Measured properties

composition & method & unit cell \\
\hline
B (R-3m, α-rhombohedral) & experiment & a = 4.91 Å, c = 12.57 Å \\